Consider BAs, which has a band gap of around 1.82 eV.

TbB₁₂ is a metallic conductor, and has no band gap.